By experiment, one obtains for La3Ga5SiO14 (langasite, 298 K) a piezoelectric coefficient e11 of -0.437 C/m².
Measurements on Te (low-frequency value, at about 30 kHz) yield a piezoelectric coefficient e11 of 0.84 C/m².
By experiment, one obtains for La3Ga5SiO14 (langasite) a piezoelectric coefficient e11 of 0.45 C/m².
By experiment, one obtains for La3Ga5SiO14 (P321, langasite) a piezoelectric coefficient e11 of -0.44 C/m².